Reported measurements

When W ((110) face) is measured, the work function is 5 eV. Researchers measured Si ((111) face, p-type 1 ohm cm, 7x7, bands flattened by surface photovoltage, 60 K) and found that its work function is 5.55 eV. When Al (fcc) is measured, the work function is 4.3 eV. Researchers measured Fe and found that its work function is 4.62 eV. When MoSe2 (film, exfoliated bilayer on graphene/SiC, in ambient air, n-type) is measured, the work function is 4.35 eV. Researchers measured VC (cubic face-centered, effective work function, 1800 K) and found that its work function is 4.07 eV. When Pb (approximate, surface state affects value) is measured, the work function is 4.04 eV. Researchers measured Cs2CO3 (film, after annealing below 200 C) and found that its work function is 3.06 eV. Researchers measured Ag ((111) face) and found that its work function is 4.46 eV. Researchers measured Si ((001) face, 2x1 reconstructed clean surface) and found that its work function is 4.85 eV. Researchers measured Ti (polycrystal, from Richardson plot) and found that its work function is 3.9 eV. When Au is measured, the work function is 5.32 eV. When Rh (mean of literature values, surface cleanliness less certain) is measured, the work function is 4.65 eV. Researchers measured GaAs (F-43m, zincblende) and found that its work function is 4.35 eV. Researchers measured Tl (polycrystal, not well substantiated) and found that its work function is 3.84 eV. When HfC is measured, the work function is 4 eV.